Band gap
- Cs2LiYBr6: 5.7 eV
- YTiO3: 1.0 eV